Values from experiment

TeI (α, optical) | experimental | optical gap 1.32 eV
SnS (film, orthorhombic, grown by ionic layer adsorption and reaction) | experimental | optical gap 1.63 eV
CdS (film, after CdCl2 heat treatment) | experimental | optical gap 2.42 eV
BaTiO3 (tetragonal, E perpendicular to c, photon energy at absorption coefficient 5000 cm-1, optical absorption, in the basal plane, 298 K) | experimental | optical gap 3.27 eV
ZnTe | experimental | optical gap 2.39 eV
In2O3 (film, undoped, spin-coated film) | experimental | optical gap 3.94 eV
ZnS (film, SILAR film, as deposited, 2.7 nm crystallites) | experimental | optical gap 3.92 eV
InSb (edge taken at absorption coefficient 10 cm-1, optical absorption edge, 300 K) | experimental | optical gap 0.17 eV
Si (amorphous, film, hydrogenated (a-Si:H), glow discharge from silane, optimized deposition, optical absorption) | experimental | optical gap 1.7 eV
WS2 (monolayer, PL emission energy, photoluminescence) | experimental | optical gap 1.99 eV
HfO2 (film, ion-beam sputtered, deposition run 6 of 9, lowest gap, spectrophotometry) | experimental | optical gap 4.86 eV
PbSe(CdSe)0.08 (infrared absorption) | experimental | optical gap 0.41 eV
La0.8Ca0.2Cr0.78Co0.1Cu0.12O3 (direct, UV-vis absorption) | experimental | optical gap 1.86 eV
Se (polycrystal, hexagonal, from half-maximum of photoconductivity, photoconductivity spectral response) | experimental | optical gap 1.7 eV
As2S3 (amorphous, approximate one-photon absorption edge) | experimental | optical gap 2.3 eV
GeTe2 (amorphous, film, as-deposited, 100 nm thick, Tauc plot) | experimental | optical gap 0.85 eV
La2O3 (Ia-3, film, C-form, onset of strong absorption, UV absorption edge) | experimental | optical gap 5.6 eV
SiC (P63mc, 6H, exciton energy gap, indirect, 2 to 8 K) | experimental | optical gap 3.02 eV
BiI3 (optical absorption, 298 K) | experimental | optical gap 1.73 eV
BaZn(TeO3)Cl2 (orthorhombic) | experimental | optical gap 4.48 eV
Si3N4 (amorphous, film, hydrogenated PECVD nitride, NH3:SiH4 6:1, 30% H2, optical transmission) | experimental | optical gap 5.44 eV
SnO2 (film, 8e+20 carriers per cm³, F-doped, PLD film) | experimental | optical gap 4.3 eV
K0.33MoO3 (C2/m, monoclinic red bronze, polarized optical reflectivity) | experimental | optical gap 0.5 eV
B (crystalline boron, optical measurements) | experimental | optical gap 1.53 eV